Experimental results

Experiments find that Al2O3 (α (corundum), 298 to 573 K) has a linear thermal expansion coefficient of 6.9 10⁻⁶/K.
Experiment gives Zr0.5Nb0.5C (cubic, 300 to 700 K) a linear thermal expansion coefficient of 5.9 10⁻⁶/K.
Experiment gives V2O5 (orthorhombic, axis setting with b = 4.37 A, along b, 300 K) a linear thermal expansion coefficient of 52.7 10⁻⁶/K.
Experiments find that TiO2 (tetragonal, in the basal plane) has a linear thermal expansion coefficient of 7.14 10⁻⁶/K.